Values from experiment

As measured, K3Cr(CN)3(O2)2 (P2/c, monoclinic, shortest of three Cr-C distances, for Cr-C) is found to have a bond length of 2.08 Å.

HBO2 (II, monoclinic, mean in planar BO3 units, for B-O) was studied experimentally, and its bond length equals 1.367 Å.

NaCrS2 (shortest Cr-Cr distance, not a Cr-S bond, for Cr-Cr) was studied experimentally, and its bond length equals 3.53 Å.

As measured, NaAuCl4(H2O)2 (for Au-Cl) is found to have a bond length of 2.28 Å.

As measured, Mn3Fe2(GeO4)3 (garnet, shorter of two distances, distorted cube site, for Mn-O) is found to have a bond length of 2.303 Å.

As measured, NaV2O4F (V-O3 bond, for V-O) is found to have a bond length of 1.83 Å.

S (γ-S8 (monoclinic), mean, independent molecule I, for S-S, 300 K) was studied experimentally, and its bond length equals 2.046 Å.

CuGaSe2 (I-42d, chalcopyrite, for Ga-Se) was studied experimentally, and its bond length equals 2.39 Å.

As measured, Fe (amorphous, film, for Fe-Fe) is found to have a bond length of 2.46 Å.

La0.7Ca0.3MnO3 (La-O2 bond, for La-O) was studied experimentally, and its bond length equals 2.471 Å.

As measured, CaTiSiO5 (P21/c, titanite, P21/a, short Ti-O(1) bond, for Ti-O) is found to have a bond length of 1.766 Å.

As measured, CaMg(CO3)2 (dolomite, cation-oxygen distance, six-fold site mean, for Mg-O) is found to have a bond length of 2.084 Å.

S3N2Cl2 (P21, S2-Cl1 bond in cation, for S-Cl) was studied experimentally, and its bond length equals 2.168 Å.

As measured, Na2Cr2O7 (P-1, β, terminal O, for Cr-O) is found to have a bond length of 1.61 Å.

As measured, Sr(NH2BH3)2 (C2, monoclinic, for Sr-N) is found to have a bond length of 2.68 Å.

Cs (bcc, for Cs-Cs) was studied experimentally, and its bond length equals 5.24 Å.

ZrSiO4 (I41/amd, zircon, shorter of two sets of four, for Zr-O) was studied experimentally, and its bond length equals 2.15 Å.

MoS2Cl3 (mean S-S distance within S2 groups, for S-S) was studied experimentally, and its bond length equals 1.98 Å.

LiReO4(H2O)1.5 (for Re-O) was studied experimentally, and its bond length equals 1.72 Å.

As measured, CoO (Fm-3m, NaCl structure, for Co-O) is found to have a bond length of 2.12 Å.

As measured, AgF (six-coordinate structure, for Ag-F) is found to have a bond length of 2.46 Å.

As measured, KH2AlF6(H2O)2 (Pa-3, for Al-F) is found to have a bond length of 1.811 Å.

As measured, Mg1.4Fe0.6SiO4 (Pnma, olivine (hortonolite), M2 site, polyhedron mean, for (Mg,Fe)-O) is found to have a bond length of 2.148 Å.

MnO(OH) (manganite, shortest of several Mn-O distances, for Mn-O) was studied experimentally, and its bond length equals 1.868 Å.